Measured properties

[measured] InP (at 225.4 nm): refractive index = 1.4
[measured] Ca(UO2)2(PO4)2(H2O)7 (at 589 nm, middle principal value): refractive index = 1.6
[measured] (CaO)3(Al2O3)(CaSO4)(H2O)12 (at 589 nm, along c): refractive index = 1.5
[measured] Mn(ClO4)2(H2O)6 (at 589 nm, along c): refractive index = 1.5
[measured] CaAl2Si4O12(H2O)4 (at 589 nm, laumontite, greatest principal value): refractive index = 1.5
[measured] Fe3O4 (at 589 nm, 298 K): refractive index = 2.4
[measured] MgSO4(H2O) (at 589 nm, kieserite, anisotropic crystal): refractive index = 1.5
[measured] GaAs (at 871 nm, at the band-gap wavelength, 300 K): refractive index = 3.6
[measured] C (Fd-3m, at 656.3 nm, diamond): refractive index = 2.4
[measured] Al2O3 (amorphous, film, at 550 nm, substrate 40 C): refractive index = 1.5
[measured] MgSiO3 (at 589 nm, enstatite, trace Fe, greatest principal value): refractive index = 1.7
[measured] MgAl2O4 (film, sputtered film, middle of transparent range): refractive index = 1.6